[experimental] Na2Sb4O7: unit cell = a = 11.03 Å, b = 16.92 Å, c = 9.64 Å
[experimental] Ti3Hg (Pm-3n, γ, Cr3Si type): unit cell = a = 5.189 Å